Experimental results

- ErNd2S4 (I-43d, Th3P4 type): unit cell (experimental) a = 8.49 Å
- MgNi2 (P63/mmc, C36): unit cell (experimental) a = 4.807 Å, c = 15.77 Å
- (NH4)2H2P2O7 (monoclinic): unit cell (experimental) a = 9.058 Å, b = 11.199 Å, c = 7.764 Å
- BaBiO3 (monoclinic): unit cell (experimental) a = 6.19 Å, b = 6.15 Å, c = 8.68 Å
- Cs2S2O6 (P321, trigonal): unit cell (experimental) a = 6.338 Å, c = 11.558 Å
- CaNi5 (P6/mmm, D2d): unit cell (experimental) a = 4.95 Å, c = 3.94 Å
- CoTe2 (marcasite): unit cell (experimental) a = 5.3 Å, b = 6.3 Å, c = 3.88 Å
- Gd2Co7B3 (P6/mmm, 298 K): unit cell (experimental) c = 12.85 Å
- Co2TiO4 (Fd-3m, spinel): unit cell (experimental) a = 8.446 Å
- WO2 (powder, commercial powder): unit cell (experimental) a = 5.574 Å, b = 4.898 Å, c = 5.662 Å
- HoVB4 (YCrB4 type, 298 K): unit cell (experimental) c = 3.462 Å
- Al4K12As8: unit cell (experimental) a = 9.062 Å, b = 12.164 Å, c = 15.57 Å
- GeBi8Te13 (trigonal): unit cell (experimental) a = 4.363 Å, c = 132.682 Å
- Ba0.75Sr0.25HgO2 (P6322): unit cell (experimental) a = 6.897 Å, c = 11.986 Å
- ZnTm2S4 (olivine type, along a): unit cell (experimental) a = 13.227 Å
- HoPdTl (P-62m, Fe2P type): unit cell (experimental) a = 7.727 Å, c = 3.722 Å
- Mn0.110Ag0.890 (annealed and air-quenched solid solution, 297 K): unit cell (experimental) a = 4.086 Å
- Pd2Zr4N (Fd-3m, partially filled Ti2Ni type): unit cell (experimental) a = 12.4 Å
- CuAs2 (paxite): unit cell (experimental) a = 5.83 Å, b = 5.11 Å, c = 8.08 Å
- Mg (hexagonal): unit cell (experimental) a = 3.21 Å
- P (violet (Hittorf's) phosphorus): unit cell (experimental) a = 9.21 Å, b = 9.13 Å, c = 21.89 Å
- SiO2 (α-cristobalite): unit cell (experimental) a = 4.973 Å, c = 6.926 Å
- Au0.47Mn0.53 (tetragonal, 47 at.% Au, 344 K): unit cell (experimental) a = 3.25 Å
- Ag2Se (Im-3m, β, cubic): unit cell (experimental) a = 4.99 Å
- BaAl2Si2O8 (α-hexacelsian, orthorhombic cell): unit cell (experimental) a = 5.3 Å, b = 9.2 Å, c = 15.6 Å
- Np (P4212, β, above 280 °C): unit cell (experimental) a = 4.883 Å, c = 3.389 Å
- YGe2 (P6/mmm, AlB2 type): unit cell (experimental) a = 3.935 Å, c = 4.139 Å
- (SnSe)1.15(V1.42Se2)4 (film, SnSe sublattice of misfit layer compound): unit cell (experimental) a = 5.917 Å
- Pb10Te6O20(OH)14(SO4)(H2O)5 (schieffelinite, orthorhombic): unit cell (experimental) b = 19.56 Å
- Al4(Si2O5)2(OH)8 (kaolinite): unit cell (experimental) a = 5.155 Å, b = 8.959 Å, c = 7.407 Å
- AlFe24O6(PO4)17(OH)12(H2O)75 (cacoxenite, hexagonal): unit cell (experimental) c = 10.655 Å
- (NH4)2BeF4 (I, orthorhombic, 293 K): unit cell (experimental) a = 7.646 Å, b = 10.43 Å, c = 5.918 Å